Reported measurements

composition, source, saturation magnetostriction [10⁻⁶]
"Y3Fe5O12 (Ia-3d, garnet, along [111])", experimental, -2.8
"Y3Fe4.2Ga0.8O12 (along [100], 77 K)", experimental, -1
"Co70Fe30 (polycrystal, directionally solidified, annealed at 860 C, furnace cooled, 298 K)", experimental, 134
"MnFe2O4 (polycrystal, cubic)", experimental, -5
"Y3Fe3.66Ga1.34O12 (garnet, along [100], 77 K)", experimental, -0.67
"Fe80Ga10Al10 (polycrystal, directionally grown, zero prestress)", experimental, 172
Fe7S8 (pyrrhotite), experimental, 7
"Fe73Nb10B17 (amorphous, melt-spun metallic glass, 298 K)", experimental, 4
Fe0.512Ni0.488 (50 wt% Ni), experimental, 25
"Y3Fe5O12 (along [100], 298 K)", experimental, -1
"Fe0.612Ni0.388 (fcc, approximate value, along [100])", experimental, -8
"Fe3O4 (along [100], 173 K)", experimental, -21